Reported measurements

CaSe (Fm-3m, NaCl structure, at X, 2 K) was studied experimentally, and its smallest direct gap equals 4.9 eV.
As measured, SrSe (Fm-3m, NaCl structure, at X, 2 K) is found to have a smallest direct gap of 4.47 eV.
GaSe (mixed γ-ε, at zone centre, mixed γ-ε stacking, exciton series fit, 1.5 K) was studied experimentally, and its smallest direct gap equals 2.13 eV.
As measured, Ag3AsS3 (R3c, proustite, E parallel c, along c, 300 K) is found to have a smallest direct gap of 2.16 eV.
BaF2 (Fm-3m, fluorite, Γ15-Γ1 interband transition, above exciton peak, reflection spectra) was studied experimentally, and its smallest direct gap equals 11.0 eV.
As measured, AlAs (at zone centre) is found to have a smallest direct gap of 3.2 eV.
CdO (polycrystal, optical, degenerate n-type, annealed at 900 C, Burstein-shifted, photocurrent spectroscopy) was studied experimentally, and its smallest direct gap equals 2.26 eV.
BaTiO3 (tetragonal, from k^2 extrapolation, optical absorption edge, 298 K) was studied experimentally, and its smallest direct gap equals 3.13 eV.